In the laboratory, U (β-U, 993 K) shows a unit cell of a = 10.759 Å, c = 5.656 Å.

In the laboratory, K3Na8Fe(SO4)6(NO3)2(H2O)6 (ungemachite) shows a unit cell of a = 10.898 Å, c = 24.989 Å.